Values from experiment

Experiment gives Li (Im-3m, bcc) a unit cell of a = 3.48 Å.

Experiments find that LiGd3GeS7 (hexagonal) has a unit cell of a = 9.9 Å, c = 5.75 Å.

Experiment gives CoS (P63/mmc, NiAs type) a unit cell of a = 3.36 Å, c = 5.13 Å.

Experiments find that Mn5Si5O15 (rhodonite) has a unit cell of a = 7.62 Å, b = 11.85 Å, c = 6.71 Å.